Experiments find that TiO2 (P42/mnm, rutile, low temperature) has an electronic permittivity of 7.33. Experiments find that CdGeAs2 (I-42d, chalcopyrite, in the basal plane) has an electronic permittivity of 12.253. Experiments find that MgO (from oscillator fit to reflectance, 295 K) has an electronic permittivity of 3.01. Experiment gives Na0.52Ca0.48Al1.48Si2.52O8 (plagioclase, var. andesine, at optical frequencies) an electronic permittivity of 2.43. Experiment gives ZrSiO4 (I41/amd, zircon, in the basal plane) an electronic permittivity of 3.5. Experiment gives V2O5 an electronic permittivity of 4. Experiment gives ZnS (ZnS type) an electronic permittivity of 5.07. Experiments find that Al0.24Ga0.76N (film, epitaxial on GaN/sapphire, partially relaxed, in the basal plane) has an electronic permittivity of 4.52. Experiments find that PbS (Fm-3m, rock-salt) has an electronic permittivity of 18.4. Experiment gives PbSe an electronic permittivity of 24. Experiments find that ZnO (optical dielectric constant) has an electronic permittivity of 4. Experiment gives SiC (optical dielectric constant) an electronic permittivity of 6.7. Experiments find that InAs has an electronic permittivity of 11.78. Experiment gives GeS (along b, 298 K) an electronic permittivity of 12. Experiments find that AgGaSe2 (I-42d, in the basal plane, 300 K) has an electronic permittivity of 6.18. Experiment gives NaCl (Fm-3m, NaCl structure, square of refractive index) an electronic permittivity of 2.25. Experiment gives CdGeP2 (I-42d, chalcopyrite) an electronic permittivity of 9.85. Experiment gives InP (F-43m, zinc-blende) an electronic permittivity of 9.6. Experiment gives CuGaS2 (298 K) an electronic permittivity of 6.15. Experiment gives CdSe (optical frequency) an electronic permittivity of 6.2. Experiment gives CdSe (in the basal plane) an electronic permittivity of 5.98. Experiments find that CuInSe2 (I-42d, chalcopyrite, along c) has an electronic permittivity of 8.5. Experiments find that RbI (square of refractive index, labelled sodium D line) has an electronic permittivity of 2.63. Experiments find that Na0.76Ca0.24Al1.24Si2.76O8 (plagioclase, var. oligoclase, at optical frequencies) has an electronic permittivity of 2.39.